Reported measurements

According to lab measurements, HoCu2Si2 has a Néel temperature of 8 K.
According to lab measurements, ErP (Fm-3m, film, NaCl type, 11 nm epitaxial layer on GaInP(001)) has a Néel temperature of 3.5 K.
According to lab measurements, YbRh2Si2 (approximate, in earth's magnetic field) has a Néel temperature of 0.08 K.
In the laboratory, NaNiF3 (cubic perovskite-related) shows a Néel temperature of 149 K.
According to lab measurements, Bi2Mn4O10 (Pbam, mullite-type) has a Néel temperature of 39 K.
In the laboratory, Cr (AF1 phase) shows a Néel temperature of 311 K.
In the laboratory, HoGa2 (P6/mmm, AlB2 type) shows a Néel temperature of 8 K.
In the laboratory, URu2Si2 (spin density wave order) shows a Néel temperature of 18 K.
According to lab measurements, FeI2 (P-3m1, CdI2 type) has a Néel temperature of 9 K.
According to lab measurements, Na2NiInF7 has a Néel temperature of 9 K.
In the laboratory, MnTiO3 shows a Néel temperature of 62 K.
According to lab measurements, Ho (basal plane spiral) has a Néel temperature of 133 K.
In the laboratory, CeCu2Si2 (A-type, slightly Cu-deficient; incommensurate spin-density-wave order; approximate) shows a Néel temperature of 0.8 K.
According to lab measurements, Dy (film, paramagnetic to helical, epitaxial film between LaF3 layers, in 5-10 kOe field) has a Néel temperature of 178 K.
According to lab measurements, Bi2Fe4O9 (Pbam, ceramic) has a Néel temperature of 250 K.
In the laboratory, PrP0.86 (approximate) shows a Néel temperature of 10 K.
In the laboratory, YbBa2Cu3O7 (rare-earth sublattice ordering, for Yb) shows a Néel temperature of 0.35 K.
In the laboratory, Ho (to helical antiferromagnet) shows a Néel temperature of 132 K.
According to lab measurements, FePS3 has a Néel temperature of 118 K.
In the laboratory, PrBa2Cu3O6.95 (orthorhombic, Pr sublattice ordering) shows a Néel temperature of 14 K.
According to lab measurements, ErMo6Se8 (Chevrel phase) has a Néel temperature of 1.1 K.
In the laboratory, NdCo2Ge2 shows a Néel temperature of 26 K.
According to lab measurements, PrBa2Cu3O6.95 (ordering of the Pr sublattice) has a Néel temperature of 14 K.
In the laboratory, Sm (ordering of moments in cubic layers) shows a Néel temperature of 14 K.
According to lab measurements, CeSi (Pnma, FeB type) has a Néel temperature of 6 K.
In the laboratory, YbNi3Al9 (R32, ErNi3Al9 type, approximate) shows a Néel temperature of 3.4 K.
According to lab measurements, CrVO4 has a Néel temperature of 51 K.
In the laboratory, NiCl2 (hexagonal layer) shows a Néel temperature of 50 K.
According to lab measurements, La1.67Sr0.33NiO4 has a Néel temperature of 180 K.
According to lab measurements, NiS (P63/mmc, β, NiAs type, first-order-like transition) has a Néel temperature of 263 K.
In the laboratory, Mn0.78Pd0.22 (γ, disordered alloy, approximate) shows a Néel temperature of 290 K.
In the laboratory, HoNi2B2C (incommensurate order along a) shows a Néel temperature of 6.2 K.